BeAl2O4 is known to have a band gap of 9.0 eV.

ThNi2Al3 has a band gap of 0 eV. It is a metal.

Al2Sc is metallic, so its band gap is 0 eV.

What is the band gap of AlP? It is 2.45 eV.